Laboratory data

[measured] Ca6Al2(SO4)3(OH)12(H2O)26 (P31c, ettringite): density = 1775 kg/m³
[measured] C (film, diamond, CVD diamond): density = 3530 kg/m³
[measured] DyCrO3 (Pnma): density = 7850 kg/m³
[measured] Ge (diamond): density = 5400 kg/m³
[measured] Xe (solid): density = 3560 kg/m³
[measured] Co0.5049Al0.4930 (Pm-3m, polycrystal, B2): density = 6041 kg/m³
[measured] Pb (200 K): density = 11430 kg/m³
[measured] InP (F-43m, sphalerite): density = 4791 kg/m³
[measured] SiC (α, wurtzite): density = 3160 kg/m³
[measured] Ca4Al2O6Cl2(H2O)10 (β, AFm): density = 2090 kg/m³
[measured] Pr2W2O9 (P21/c): density = 7690 kg/m³
[measured] CaO (600 K): density = 3299 kg/m³